Values from experiment

C (Fd-3m, diamond, acceptor, natural diamond, for B) | lab-measured | defect level above the valence band 0.37 eV
GaP (deep acceptor, for Co) | lab-measured | defect level above the valence band 0.41 eV